[measured] InP: electron affinity = 4.5 eV